composition	linear thermal expansion coefficient (experimental) [10⁻⁶/K]
YAlO3 (Nd-doped, 0.7%, along a)	4.2
TiO2 (P42/mnm, rutile, along c, 298 to 1173 K)	10.4
CaCO3 (R-3c, calcite, along c)	25.14
Nd2Se3 (300 to 800 K)	13.1
La0.18Y1.82O3 (273 to 2000 K)	8.9
Ba (bcc, 293 K)	19
GdVO4 (I41/amd, approximate literature average, along c)	10
Ag3SbS3 (pyrargyrite, along c, 298 K)	-1.2
CdS (in the basal plane, 293 K)	6
Ni (83 to 273 K)	9.95
SiO2 (amorphous, fused silica, 273 to 773 K)	0.61
(La0.75Sr0.25)0.95Cr0.5Mn0.5O3 (mean, in air, oxygen-nonstoichiometric, 923 to 1223 K)	12.7
Si (wafer substrate, approximate)	2.6
Mo2C (orthorhombic, along a, 298 K)	4.9
C (Fd-3m, diamond, 293 K)	0.882
Pu (I4/mmm, δ′, body-centered tetragonal (tI2), phase stable 457 to 479 C)	-65.6
Cu (4 K)	0.0025
Nb2O5 (α, monoclinic, along c, 298 to 1073 K)	5.886
Tl (along c, 298 K)	36.3
PuO2 (348 to 373 K)	9.04
CaCO3 (calcite, along c, 298 K)	23.58
Ca10(PO4)6(OH)2 (hydroxyapatite, prepared at 900 °C, along c, 293 to 1173 K)	12.7
ZrB2 (1300 to 2300 K)	6.5
YBa2Cu3O6.92 (along a, 293 K)	10